{"formula": "P2S5", "source": "measured", "heat of fusion [kJ/mol]": 21}
{"formula": "GeO2", "source": "measured", "heat of fusion [kJ/mol]": 16.8}
{"formula": "Cd", "source": "measured", "heat of fusion [kJ/mol]": 6.109}
{"formula": "Yb", "source": "measured", "heat of fusion [kJ/mol]": 7.5}
{"formula": "C2N2", "source": "measured", "heat of fusion [kJ/mol]": 8.108}
{"formula": "HCl (solid)", "source": "measured", "heat of fusion [kJ/mol]": 1.998}
{"formula": "UO2 (Fm-3m, fluorite)", "source": "measured", "heat of fusion [kJ/mol]": 78}
{"formula": "La", "source": "measured", "heat of fusion [kJ/mol]": 6.7}